| compound | density [g/cm³], experimental |
|---|---|
| Ni0.561Sn0.439 (P63/mmc, film, NiAs type, electrodeposited, metastable single phase) | 9 |